Experimental results

Experiments find that Hf (P63/mmc, hcp) has a unit cell of a = 3.19 Å, c = 5.05 Å.
Experiments find that CaAlSi (P63, 6-fold stacking, 298 K) has a unit cell of a = 4.18 Å, c = 26.39 Å.
Experiment gives EuO (Fm-3m, B1 (NaCl)) a unit cell of a = 5.16 Å.
Experiments find that NaOH (α, TlI type (B33)) has a unit cell of a = 3.4 Å, b = 3.4 Å, c = 11.32 Å.
Experiment gives Cu2S (α, orthorhombic) a unit cell of a = 11.8 Å, b = 27.28 Å, c = 13.49 Å.
Experiment gives LaFeO3 (powder, orthorhombic perovskite, mechanochemical, calcined at 500 °C, defective, La and Fe site occupancy 0.75) a unit cell of a = 5.56 Å, b = 5.57 Å, c = 7.86 Å.
Experiment gives Mo2N (powder, hexagonal α-Mo2C type) a unit cell of a = 3.01 Å, c = 4.74 Å.
Experiment gives Al2Al2.33(Si3AlO10)(OH)8 (donbassite, Ia polytype) a unit cell of a = 5.16 Å, b = 8.94 Å, c = 14.15 Å.
Experiment gives Mg3B7O12.65S0.85 (F-43c, powder, cubic boracite type) a unit cell of a = 12.1 Å.
Experiment gives Ca (P63/mmc, hcp, 723 K) a unit cell of a = 3.98 Å, c = 6.52 Å.
Experiment gives LiFe5O8 (P4332) a unit cell of a = 8.33 Å.
Experiment gives Al11(PO4)9(OH)6(H2O)38 (vashegyite) a unit cell of a = 10.77 Å, b = 14.99 Å, c = 20.63 Å.
Experiment gives Li1.5Sb0.5TiO4 (Fd-3m, spinel) a unit cell of a = 8.35 Å.
Experiment gives SmCuGe (P6/mmm, AlB2 type) a unit cell of a = 4.25 Å, c = 3.85 Å.
Experiment gives Y15C19 (P-421c, Sc15C19 type, tetragonal) a unit cell of a = 7.94 Å.
Experiments find that Th (fcc, 298 K) has a unit cell of a = 5.08 Å.